| formula | core-level binding energy [eV], lab-measured |
|---|---|
| Cu2ZnSn(S0.3Se0.7)4 (2p3/2, for Zn) | 1021.1 |
| ZrH1.7 (4p3/2, for Zr) | 28 |
| Nd0.6Sr0.4CoO3 (2p3/2, Co3+ component, for Co) | 780 |
| MoS2 (film, S 2p1/2, in Ce-Ti-doped sputtered coating, C 1s at 284.8 eV, for S) | 163.6 |